Experimental results

Researchers measured Dy and found that its Néel temperature is 174 K.

When GdB6 (approximate value) is measured, the Néel temperature is 17.5 K.

Researchers measured HoCo4B4 and found that its Néel temperature is 1.91 K.

Researchers measured Dy (hexagonal, onset of helical antiferromagnetic order) and found that its Néel temperature is 176 K.

Researchers measured GdBa2Cu3O7 (oxygen content 7-x) and found that its Néel temperature is 2.3 K.

Researchers measured EuHfO3 (Pnma, perovskite) and found that its Néel temperature is 3.9 K.

When ZnFe2O4 (Fd-3m, normal spinel, bulk) is measured, the Néel temperature is 10 K.

Researchers measured Fe2TiO4 (ulvöspinel, approximate) and found that its Néel temperature is 120 K.